Values from experiment

| compound | volume thermal expansion coefficient [10⁻⁶/K], lab-measured |
|---|---|
| Mg2SiO4 (Pnma, forsterite, 800 K) | 35.9 |
| RbBr (Fm-3m, NaCl type, 298 K) | 114 |
| Ni (298 K) | 42.8 |
| TiO2 (P42/mnm, rutile, 298 to 1883 K) | 29.1 |
| NaCl (194 to 273 K) | 110 |
| H2O (ice, 173 K) | 85 |
| Mn3Al2Si3O12 (garnet, 298 K) | 20 |
| Mg2SiO4 (Fd-3m, ringwoodite, 293 to 1023 K) | 24.7 |
| NaCl (596 K) | 147.6 |
| Mg3Al2Si3O12 (Ia-3d, pyrope, 298 to 973 K) | 31.5 |
| Fe3C (cementite, mean coefficient) | 37.5 |
| Fe (298 K) | 30 |
| PbSe (average from room temperature to melting point) | 57 |
| KBr (Fm-3m, B1, 273 to 298 K) | 112 |
| Fe2SiO4 (Fd-3m, γ, spinel, 298 to 673 K) | 27 |
| ZrW2O8 (P213, cubic, ordered, 50 to 350 K) | -27 |
| Al2SiO4F2 (topaz, 1073 K) | 25 |
| ThO2 (Fm-3m, thorianite, 293 to 1273 K) | 28.5 |
| SeO2 (78 to 195 K) | 90 |
| VO2 (P42/mnm, rutile, 353 K) | 38.1 |
| SnCl4 (78 to 194 K) | 240 |
| KTaO3 (cubic, 300 K) | 17.6 |
| PbTe (average from room temperature to melting point) | 64 |
| S (Fddd, alpha orthorhombic, 273 to 286 K) | 137 |